Laboratory data

compound & method & electron mobility [cm²/(V s)] \\
\hline
GaAs (film, 1e+15 carriers per cm³, n-type, residual donors assumed Si, epitaxial layer, 300 K) & experiment & 6300 \\
GaN (film, n-type, Mg-implanted 60 keV 1e15 cm-2, annealed 1250 C, residual implantation damage, in the basal plane, Hall) & experiment & 71 \\
Sb2S3 (Pnma, orthorhombic) & experiment & 15 \\
Si (low-field, approximate, 298 K) & experiment & 1400 \\
SiC & experiment & 400 \\
C (2e+18 carriers per cm³, graphite, majority carriers, hot pressed and annealed pyrolytic graphite, in the basal plane, 77 K) & experiment & 58200 \\
Sn (grey tin, 300 K) & experiment & 1400 \\
CdO (film, undoped, sputtered in argon/oxygen 95:5, 1850 A thick, Hall, 298 K) & experiment & 5 \\
Al (drift) & experiment & 10 \\
InAs (film, 8.3e+18 carriers per cm³, 0.2 um thin layer on GaAs, Hall) & experiment & 2500 \\
Ga0.47In0.53As (film, 2e+15 carriers per cm³, n-type, undoped LPE layer, 300 K) & experiment & 13800 \\
HgIn2Te4 (3e+15 carriers per cm³) & experiment & 200 \\
CdSb (orthorhombic, 300 K) & experiment & 250 \\
Si (Fd-3m, diamond, guide value, 300 K) & experiment & 1500 \\
Bi2Te3 (tellurobismuthite) & experiment & 800 \\
ZnO (film, 6.6e+20 carriers per cm³, Al-doped, sputtered at 150 C, annealed 400 C, Hall) & experiment & 2.107 \\